formula, source, refractive index
"Te (at 14000 nm, trigonal, in the basal plane)", experimental, 4.775
"Zn(ClO4)2(H2O)6 (at 589 nm, middle principal value)", experimental, 1.508